Experimental results

formula	spin-orbit splitting of the valence band (experimental) [eV]
InAs	0.37
CuBr	0.147